| compound | elastic constant C44 [GPa], measured |
|---|---|
| KH2PO4 (293 K) | 13 |